Reported measurements

As measured, RbCl is found to have an electronic permittivity of 2.2.